CrBe12 has no band gap: it is a metal. Chromium arsenide has no band gap: it is a metal.